Researchers measured Y (hexagonal, 400 K) and found that its elastic constant C12 is 28.4 GPa.

Researchers measured Ag (cubic, 300 K) and found that its elastic constant C12 is 93.67 GPa.

Researchers measured CaF2 (Fm-3m, CaF2 type, 295.5 K) and found that its elastic constant C12 is 44.62 GPa.

Researchers measured ZnS (P63mc, wurtzite (2H), 298 K) and found that its elastic constant C12 is 60 GPa.

Researchers measured CsI (300 K) and found that its elastic constant C12 is 6.664 GPa.

Researchers measured MgAl5.2O8.8 (Fd-3m, spinel, 298 K) and found that its elastic constant C12 is 153.7 GPa.

When AlSb (300 K) is measured, the elastic constant C12 is 44.27 GPa.

When NH4H2PO4 (tetragonal, constant electric field (E = 0)) is measured, the elastic constant C12 is 5.9 GPa.

Researchers measured CdS (hexagonal, 298 K) and found that its elastic constant C12 is 52.08 GPa.

Researchers measured Nb (Im-3m, bcc) and found that its elastic constant C12 is 134 GPa.

When Re (hexagonal, 298 K) is measured, the elastic constant C12 is 270 GPa.

When W (Im-3m, bcc, 298 K) is measured, the elastic constant C12 is 198 GPa.

Researchers measured Si and found that its elastic constant C12 is 64.4 GPa.

Researchers measured Cu (fcc, listed beside 0 K calculations) and found that its elastic constant C12 is 122.5 GPa.

Researchers measured MgO(Al2O3)3.5 (spinel, 298 K) and found that its elastic constant C12 is 158 GPa.

When TiN (cubic) is measured, the elastic constant C12 is 165 GPa.